Measured properties

By experiment, one obtains for Mg3Si4O10(OH)2 (talc) a density of 2.784 g/cm³.

Measurements on HgS yield a density of 8.1 g/cm³.

By experiment, one obtains for Se (hexagonal, 300 K) a density of 4.8 g/cm³.

Measurements on Au (specific gravity relative to water at 4 C) yield a density of 19.3 g/cm³.